Laboratory data

Mn3Al2Si3O12 was studied experimentally, and its density equals 4.2 g/cm³.
Li2SO4(H2O) (given as specific gravity) was studied experimentally, and its density equals 2.1 g/cm³.
As measured, Ga3PO7 (R3m, X-ray density, 293 K) is found to have a density of 4.8 g/cm³.
TlYSe2 (monoclinic) was studied experimentally, and its density equals 6.3 g/cm³.
SiO2 (amorphous, film, deposited by SiF4 transport at 500 C) was studied experimentally, and its density equals 2.2 g/cm³.
As measured, KLi2AlSi4O10F2 (C2/m, polylithionite-1M, calculated from X-ray cell) is found to have a density of 2.8 g/cm³.
Ca3Al2(SiO4)3 (Ia-3d, garnet, given as specific gravity) was studied experimentally, and its density equals 3.6 g/cm³.
HgI2 (β) was studied experimentally, and its density equals 6.1 g/cm³.
As measured, CdCl2 is found to have a density of 4.1 g/cm³.
Sn (tetragonal, 293 K) was studied experimentally, and its density equals 7.3 g/cm³.
Cu5FeS4 (bornite) was studied experimentally, and its density equals 5.1 g/cm³.
NbN0.75 (tetragonal, 42.9 at.% N, 300 K) was studied experimentally, and its density equals 8.3 g/cm³.
BaGa2SiSe6 (trigonal, calculated from X-ray cell) was studied experimentally, and its density equals 5 g/cm³.
Sn (white, given as specific gravity) was studied experimentally, and its density equals 7.3 g/cm³.
NaH2PO4(H2O)2 (orthorhombic) was studied experimentally, and its density equals 1.9 g/cm³.
Hg3Se2Br2 (monoclinic, calculated from lattice parameters) was studied experimentally, and its density equals 7.6 g/cm³.
ZnSO4(H2O)7 (goslarite, 298 K) was studied experimentally, and its density equals 2 g/cm³.
As measured, S (amorphous, 298 K) is found to have a density of 1.9 g/cm³.
B (C-1708 (cubic)) was studied experimentally, and its density equals 2.4 g/cm³.
As measured, Ba(Eu0.67W0.33)O3 (perovskite, from unit-cell volume) is found to have a density of 7.2 g/cm³.
Pu (α, monoclinic) was studied experimentally, and its density equals 20 g/cm³.
As measured, CdTb2S4 (I-43d, Th3P4 type, calculated from X-ray cell) is found to have a density of 5.9 g/cm³.
ZrO2 (P42/nmc, tetragonal) was studied experimentally, and its density equals 6.1 g/cm³.
As measured, Gd3Ga5O12 (Ia-3d, garnet) is found to have a density of 7.1 g/cm³.